- Al (metal in Al-SiO2-Si contact): work function (experimental) 4.1 eV